Values from experiment

- Ba7.96Ga15.94Sn30.06 (I-43m, type-VIII clathrate, n-type, Sn flux, 300 K): unit cell (measured) a = 11.59 Å
- ThIr2 (Fd-3m, MgCu2 type): unit cell (measured) a = 7.662 Å
- Se (α monoclinic): unit cell (measured) a = 9.05 Å, b = 9.07 Å, c = 11.61 Å
- KNiAsO4 (R-3): unit cell (measured) a = 4.972 Å, c = 28.526 Å
- CaTiO3 (perovskite, orthorhombic, Pcmm setting): unit cell (measured) a = 5.37 Å, b = 7.64 Å, c = 5.44 Å
- Cd0.906Mg0.094 (powder, hexagonal, 299 K): unit cell (measured) a = 3 Å, c = 5.516 Å
- K2NH(SO3)2: unit cell (measured) a = 12.43 Å, b = 7.458 Å, c = 7.175 Å
- PbTm2Se4 (CaFe2O4 type): unit cell (measured) a = 12.59 Å, b = 14.75 Å, c = 4.1 Å
- Pb(Co0.33Nb0.67)O3 (perovskite): unit cell (measured) a = 4.04 Å
- Al2O3 (powder, α): unit cell (measured) a = 4.76 Å
- VOCl (FeOCl type, 78 K): unit cell (measured) a = 3.766 Å, b = 7.9 Å, c = 3.289 Å
- Mg3SiO4F2 (norbergite, 298 K): unit cell (measured) a = 8.727 Å, b = 10.271 Å, c = 4.709 Å
- Cs2ZnBr4: unit cell (measured) a = 10.2 Å, b = 7.77 Å, c = 13.52 Å
- Al0.04Ga0.96Sb (single phase, zone cast ingot): unit cell (measured) a = 6.101 Å
- BaSb2S4: unit cell (measured) a = 8.99 Å, b = 8.2 Å, c = 20.6 Å
- CdTiO3 (orthorhombic perovskite type): unit cell (measured) a = 5.301 Å, b = 7.606 Å, c = 5.419 Å
- NaAlSi3O8 (low-albite, natural specimen): unit cell (measured) a = 8.139 Å, b = 12.789 Å, c = 7.156 Å
- InSb (F-43m, zinc blende): unit cell (measured) a = 6.45 Å
- CsCl (Pm-3m, CsCl type, form stable below 445 C): unit cell (measured) a = 4.11 Å
- TlBa2Ca4Cu5O13 (1245): unit cell (measured) c = 22.3 Å
- ZnB4O7 (powder): unit cell (measured) a = 13.714 Å, b = 8.091 Å, c = 8.631 Å
- CaZr4O9 (powder): unit cell (measured) a = 17.79 Å, b = 14.52 Å, c = 12 Å
- Bi2Sr2CaCu2O8 (tetragonal subcell): unit cell (measured) a = 3.817 Å, c = 30.6 Å
- Al14Li6Mn21O42(OH)42 (P31, lithiophorite): unit cell (measured) a = 13.37 Å, c = 28.2 Å
- CsAl(SO4)2(H2O)12 (Pa-3, β-alum): unit cell (measured) a = 12.357 Å
- CsAgO (I-4, tetragonal, KAgO type): unit cell (measured) a = 10.2 Å, c = 6.17 Å
- CaTiO3 (orthorhombic perovskite (GdFeO3 type)): unit cell (measured) a = 5.38 Å, b = 5.442 Å, c = 7.64 Å
- MnU3O10 (pseudohexagonal, alpha-UO3-derived, pseudohexagonal cell, hydrothermally prepared): unit cell (measured) a = 3.75 Å, c = 4.12 Å
- Fe21W2C6 (D8_4 ordered): unit cell (measured) a = 10.533 Å
- Al2O3 (α (sapphire)): unit cell (measured) a = 4.763 Å, c = 13.003 Å
- GdZn (Pm-3m, CsCl type, 298 K): unit cell (measured) a = 3.609 Å
- Zr0.4Hf0.6SiO4 (I41/amd, zircon): unit cell (measured) a = 6.585 Å, c = 5.974 Å